## BiFeO3 (film, saturation polarisation, film on Nb:SrTiO3, approximate, 298 K)
Experimental results
spontaneous polarisation: 73 μC/cm²

## LiH3(SeO3)2 (293 K)
Experimental results
spontaneous polarisation: 15 μC/cm²